Values from experiment

Researchers measured Fe78Si9B13 (amorphous, 25 um thick) and found that its resistivity is 130 μΩ cm. Researchers measured NbSi2 (bulk material, depends strongly on preparation) and found that its resistivity is 50.4 μΩ cm. Researchers measured NiSi2 (film) and found that its resistivity is 40 μΩ cm. Researchers measured Nb (Im-3m, bcc) and found that its resistivity is 13.3 μΩ cm. When Be (in the basal plane, 298 K) is measured, the resistivity is 3.12 μΩ cm. Researchers measured Rh (Fm-3m, fcc, 295 K) and found that its resistivity is 4.78 μΩ cm. When Pd0.9421Ir0.0579 is measured, the resistivity is 26 μΩ cm. When Eu (electrical conductivity, 298 K) is measured, the resistivity is 90.9 μΩ cm. Researchers measured W (printed as conductivity, 293 K) and found that its resistivity is 5.56 μΩ cm. When Li (298 K) is measured, the resistivity is 9.43 μΩ cm. When Cs (298 K) is measured, the resistivity is 20.8 μΩ cm. When Hf (ideal, residual resistivity subtracted, 295 K) is measured, the resistivity is 30.6 μΩ cm.